Laboratory data

Sn (I41/amd, at 700 nm, tetragonal, R2, lower of two polarisations) | measured | reflectance 80 %
ThO2 (thorianite, white light, natural mineral, mean value) | measured | reflectance 15 %
Ag3SbS3 (at 400 nm, pyrargyrite, mean over grains, unpolarised light) | measured | reflectance 35 %
Rh (at 600 nm, 15° incidence, silvered mirror reference, 298 K) | measured | reflectance 78 %
Al (film, at 10000 nm, evaporated) | measured | reflectance 99 %
Ni (at 700 nm, thick layer) | measured | reflectance 69 %
IrSbS (at 621 nm, tolovkite) | measured | reflectance 44 %
Sb (at 9000 nm) | measured | reflectance 72 %
Rh (film, at 10000 nm) | measured | reflectance 98 %
AgAsS2 (R-3, at 400 nm, trechmannite, R2, lower of two polarised reflectances) | measured | reflectance 26 %
Ni (at 450 nm, mirror-like surface, 298 K) | measured | reflectance 58 %
S (green light) | measured | reflectance 12 %
Pd1.99As0.81Bi0.2 (at 650 nm, R1 polarisation, natural mineral) | measured | reflectance 56 %
CuFeS2 (I-42d, chalcopyrite, red light) | measured | reflectance 40 %